Experimental results

compound & method & melting point [°C] \\
\hline
Cr11Ge8 (incongruent (peritectic)) & experiment & 1160 \\